Experimental results

composition	unit cell (experimental)
Fe0.64Mn0.36 (Fm-3m, polycrystal, austenite (γ), fcc, swaged and quenched, 96.4 wt% austenite)	a = 3.57 Å
Ba2DyAlO5 (monoclinic)	a = 7.239 Å, b = 7.449 Å, c = 6.035 Å
Fe3O4 (magnetite, natural mineral from schist)	a = 8.391 Å
NbN0.94 (Fm-3m, NaCl type)	a = 4.388 Å
CeC2 (Fm-3m, β, cubic KCN type, high-temperature phase)	a = 5.939 Å
C (Fd-3m, polycrystal, diamond, nano-grained, synthesized at 15 GPa and 2400 °C, recovered to ambient)	a = 3.579 Å
TiO2 (P42/mnm, rutile, 1173 K)	a = 4.623 Å, c = 2.986 Å
Bi2Sr2CuO6 (orthorhombic, unspecified oxygen excess delta)	a = 5.361 Å, b = 5.37 Å, c = 24.369 Å
Ca(UO2)2(PO4)2(H2O)10.5 (H5_9 type)	a = 7 Å, c = 20.67 Å
K6Sn4Se11(H2O)8 (monoclinic)	a = 28.004 Å, b = 9 Å, c = 15.192 Å
Mn (P4132, β, high-temperature phase, above 710 C)	a = 6.315 Å
BaNa4(P3O9)2	a = 7.313 Å, b = 8.237 Å, c = 7.865 Å
Pb4Mo4VSbS15 (powder, merelaniite, triclinic pseudo-tetragonal (Q) PbS-type layer subcell)	a = 5.925 Å, b = 5.987 Å, c = 12.077 Å
Co3C (cementite type)	a = 4.5 Å, b = 5.1 Å, c = 6.7 Å
Na2Pd(OH)6 (P-31m)	a = 5.8 Å, c = 4.72 Å
Mn0.88Ti0.07Se (α-MnSe type, Ti solubility limit at 1150 C, cation vacancies)	a = 5.456 Å